Table 7. Energy gap of some solids
Material	$E_g$ (eV)
Tl2Au4S3	1.63
thallous bromide (TlBr)	2.68
thallium(III) oxide (Tl2O3)	1.4
thallium monoiodide (TlI)	2.8